Ag2Te has a band gap of around 0.06 eV.

The band gap is 2.96 eV in Zn3V2TeO10, against 0.48 eV in NdTe2.

Cu3YTe3 possesses a band gap of 0.72 eV.